| Material | Eg (eV) |
|---|---|
| Bi2Rb | 0 |
| bismuth sulfoiodide | 1.63 |